Values from experiment

## Al (approximate value, 298 K)
Experimental results
Young's modulus: 68.9 GPa

## Mg (polycrystal, extruded, melt deposited, >99.9% purity, 0.05% porosity)
Experimental results
Young's modulus: 43 GPa

## Mo0.682Re0.318 (polycrystal, bcc, as wrought, 293 K)
Experimental results
Young's modulus: 361 GPa

## C (Fd-3m, polycrystal, diamond, CVD)
Experimental results
Young's modulus: 1140 GPa

## Ti (polycrystal, 99.7% purity)
Experimental results
Young's modulus: 117 GPa

## TiB2 (ceramic, density 4.5 g/cm3)
Experimental results
Young's modulus: 540 GPa

## Zn3P2 (polycrystal)
Experimental results
Young's modulus: 98 GPa

## SiC (ceramic, sintered, density 3.15 g/cm3, 293 K)
Experimental results
Young's modulus: 410 GPa